Measured properties

Q: What refractive index has been measured for NaAlSi3O8 (at 589 nm, albite (low), least principal value)?
A: 1.528.

Q: What refractive index has been measured for LiNbO3 (at 700 nm, along c)?
A: 2.1874.

Q: What refractive index has been measured for C (Fd-3m, film, diamond)?
A: 2.38.

Q: What refractive index has been measured for FeSiO3 (at 589 nm, clinoferrosilite, synthetic, middle principal value)?
A: 1.767.

Q: What refractive index has been measured for Ba0.7Sr0.3TiO3 (film, at 632.8 nm, TE modes, 620 nm epitaxial film on MgO(001), strained, in the basal plane)?
A: 2.1696.

Task: give the experimental result for FeCl2 (at 589 nm, lawrencite, rounded).
Answer: refractive index 1.6

Q: What refractive index has been measured for CdSe (near band gap, long-wavelength side, 300 K)?
A: 2.6.

Q: What refractive index has been measured for CaAl2Si4O12(H2O)4 (at 589 nm, laumontite, least principal value)?
A: 1.509.